Table 4. Band gap of some solids
Material	Eg (eV)
copper indium telluride	0.95
copper aluminum telluride	2.06